Experimental results

## PbSe (at 10420 nm)
Experimental results
reflectance: 42 %

## Pb2Ag3Sb3S8 (P21/c, at 640 nm, diaphorite, R1, polished section of natural mineral)
Experimental results
reflectance: 35.5 %

## CuFe2S3 (Pnma, at 640 nm, cubanite, R2, polished section)
Experimental results
reflectance: 43.3 %

## Bi2S3 (at 370 nm, bismuthinite, natural mineral, unpolarised, mean of many measurements)
Experimental results
reflectance: 40.7 %